As measured, NiMnO3 (R-3, ilmenite) is found to have a Curie temperature of 437 K.
NpB2 (P6/mmm, AlB2 type) was studied experimentally, and its Curie temperature equals 100 K.
As measured, La0.65Ca0.35Mn0.9V0.1O3 is found to have a Curie temperature of 258 K.
Ti0.98Fe0.02O2 (film, dilute magnetic oxide thin film) was studied experimentally, and its Curie temperature equals 300 K.
As measured, Fe1.23Ge (P63/mmc, Ni2In type (B8_2), approximate) is found to have a Curie temperature of 370 K.
As measured, Mn0.60Ga0.40 (tetragonal δ, measured in 4 kOe) is found to have a Curie temperature of 658 K.
As measured, La0.83Sr0.17Mn0.875Ga0.125O3 (ceramic, rhombohedral, as-sintered, oxygen excess (O3+γ)) is found to have a Curie temperature of 167 K.
As measured, CrBr3 is found to have a Curie temperature of 32.7 K.
GdFe0.8Ni0.2O2.8F0.2 was studied experimentally, and its Curie temperature equals 645 K.
As measured, Gd23Fe68Co9 (film, approximate, 20 nm film between SiN layers) is found to have a Curie temperature of 500 K.
Fe (with small amount of dissolved tungsten) was studied experimentally, and its Curie temperature equals 1043 K.
As measured, CrSBr (monolayer) is found to have a Curie temperature of 146.5 K.